Measured properties

Al (polycrystal) by measurement -> shear modulus 26.04 GPa
Si (300 K) by measurement -> shear modulus 63.7 GPa
CaSO4(H2O)2 (gypsum, isotropic polycrystalline average) by measurement -> shear modulus 15.7 GPa
Eu by measurement -> shear modulus 7.8 GPa
U0.8Pu0.2N (Fm-3m, rock-salt) by measurement -> shear modulus 102 GPa
Ni76P24 (amorphous) by measurement -> shear modulus 34.3 GPa
Fe80B20 (amorphous, 293 K) by measurement -> shear modulus 64.9 GPa
(Y2O3)0.91(ThO2)0.09 (polycrystal, cubic, 298 K) by measurement -> shear modulus 69.16 GPa
Mo (cubic, 298 K) by measurement -> shear modulus 124.4 GPa
Zn (cph) by measurement -> shear modulus 35 GPa
FeCO3 (siderite, isotropic polycrystal average) by measurement -> shear modulus 51 GPa
Ir by measurement -> shear modulus 220.6 GPa
Si3N4 (ceramic, hot-pressed, porosity below 0.1%) by measurement -> shear modulus 120 GPa
GaSb (polycrystal, 298 K) by measurement -> shear modulus 34 GPa
Ho (low reliability) by measurement -> shear modulus 26.7 GPa
K by measurement -> shear modulus 0.667 GPa
Ni (approximate typical value) by measurement -> shear modulus 78 GPa
CaF2 (Fm-3m, fluorite, Hill average of single-crystal constants, 295.5 K) by measurement -> shear modulus 42.72 GPa
Ce (γ) by measurement -> shear modulus 12 GPa
Pd (Fm-3m, fcc (A1)) by measurement -> shear modulus 43.44 GPa
Ti (P63/mmc, α, hexagonal close-packed, 298 K) by measurement -> shear modulus 43.5 GPa
Dy (α, hexagonal) by measurement -> shear modulus 24.7 GPa
Si2N2O (ceramic, extrapolated to zero porosity, MgO additive) by measurement -> shear modulus 100 GPa
TiC (face centered cubic) by measurement -> shear modulus 186 GPa